| compound | density [g/cm³], experimental |
|---|---|
| PbU7O22(H2O)12 (vandendriesscheite, measured specific gravity) | 5.45 |
| Sc (coarsely rounded value) | 3 |
| TaCl4 (orthorhombic, X-ray density) | 4.32 |
| Tl2S (288 to 298 K) | 8 |